Measured properties

According to lab measurements, Cu3AsS4 (enargite, green light, least principal value) has a reflectance of 24.28 %.